According to lab measurements, Sb (rhombohedral, atomisation enthalpy at 298 K, 298 K) has a cohesive energy of 262.3 kJ/mol.
In the laboratory, In (atomisation enthalpy at 298 K, 298 K) shows a cohesive energy of 243 kJ/mol.
In the laboratory, Li (sublimation energy at 25 C, 298 K) shows a cohesive energy of 155.1 kJ/mol.
In the laboratory, Ba (enthalpy of atomisation) shows a cohesive energy of 182 kJ/mol.
In the laboratory, Al (fcc) shows a cohesive energy of 321.7 kJ/mol.
According to lab measurements, InSb has a cohesive energy of 542 kJ/mol.
According to lab measurements, Ir (standard enthalpy of atomisation) has a cohesive energy of 690 kJ/mol.
In the laboratory, ZrC shows a cohesive energy of 1530 kJ/mol.
In the laboratory, Ca3(PO4)2 (enthalpy of atomisation at 298.15 K, 298 K) shows a cohesive energy of 7278 kJ/mol.
According to lab measurements, Ba (enthalpy of atomisation at 298 K, 298.15 K) has a cohesive energy of 180 kJ/mol.
In the laboratory, Na (enthalpy of sublimation) shows a cohesive energy of 110.2 kJ/mol.
In the laboratory, Tb (enthalpy of atomisation) shows a cohesive energy of 388.7 kJ/mol.
In the laboratory, Cr (enthalpy of atomization at 298 K, 298 K) shows a cohesive energy of 397 kJ/mol.
According to lab measurements, Tc (atomization enthalpy at 25 C, 298 K) has a cohesive energy of 678 kJ/mol.
In the laboratory, Mn (atomisation enthalpy at 298 K, 298 K) shows a cohesive energy of 279 kJ/mol.
According to lab measurements, NaCl (atomization enthalpy at 298 K, 298 K) has a cohesive energy of 640 kJ/mol.
According to lab measurements, Mn (sublimation enthalpy to monatomic gas at 298 K, 298 K) has a cohesive energy of 280.7 kJ/mol.
According to lab measurements, Be (standard enthalpy of atomisation) has a cohesive energy of 327 kJ/mol.
In the laboratory, Be (enthalpy of formation of monatomic gas at 298 K, 298 K) shows a cohesive energy of 326.4 kJ/mol.
In the laboratory, B4C shows a cohesive energy of 3020 kJ/mol.
In the laboratory, Rb (enthalpy of atomization at 298 K, 298 K) shows a cohesive energy of 82.2 kJ/mol.
In the laboratory, Ra (atomisation enthalpy at 298.15 K, 298 K) shows a cohesive energy of 159 kJ/mol.
In the laboratory, Lu (heat of sublimation at 298 K, 298 K) shows a cohesive energy of 427.6 kJ/mol.
In the laboratory, Tc (atomisation enthalpy) shows a cohesive energy of 678 kJ/mol.
In the laboratory, Os (P63/mmc, hcp, standard enthalpy of atomisation at 298 K, 298 K) shows a cohesive energy of 789.9 kJ/mol.
In the laboratory, Co (standard enthalpy of atomization at 298 K, 298 K) shows a cohesive energy of 427 kJ/mol.
In the laboratory, Al (enthalpy of atomization from standard state) shows a cohesive energy of 326.4 kJ/mol.
In the laboratory, C (graphite, atomization enthalpy at 298 K, 298 K) shows a cohesive energy of 716.7 kJ/mol.
According to lab measurements, Rh (sublimation enthalpy at 298 K, 298 K) has a cohesive energy of 556 kJ/mol.
According to lab measurements, ThC has a cohesive energy of 1435 kJ/mol.
In the laboratory, Am (enthalpy of atomisation at 298 K, not 0 K, 298 K) shows a cohesive energy of 284 kJ/mol.
According to lab measurements, La has a cohesive energy of 434 kJ/mol.